Measured properties

By experiment, one obtains for HgS (P3121, cinnabar) a density of 8.18 g/cm³.
Measurements on Al2O3 (fiber) yield a density of 3.9 g/cm³.
By experiment, one obtains for Mo5Si3 a density of 8.14 g/cm³.
By experiment, one obtains for Si (diamond) a density of 2.329 g/cm³.
Measurements on CaLiAl2(AlBeSi2)O10(OH)2 (bityite) yield a density of 3.05 g/cm³.
By experiment, one obtains for Na(NH4)(PO3OH)(H2O)4 (P-1, stercorite, calculated from X-ray cell) a density of 1.578 g/cm³.
Measurements on Cs (Im-3m, bcc) yield a density of 1.878 g/cm³.
Measurements on Ni0.162Cd0.838 (P-43m, NiCd5 type, primitive cubic gamma) yield a density of 8.9 g/cm³.